Values from experiment

AlWO4 (rutile superstructure, shorter of two alternating W-W distances along chains, for W-W) was studied experimentally, and its bond length equals 2.613 Å.
SnWO4 (β (cubic), approximate, WO4 tetrahedron, for W-O) was studied experimentally, and its bond length equals 1.75 Å.
As measured, SrCdBi2 (I4/mmm, SrZnBi2 type, for Cd-Bi) is found to have a bond length of 3.05 Å.
CrO3 (terminal O, for Cr-O) was studied experimentally, and its bond length equals 1.599 Å.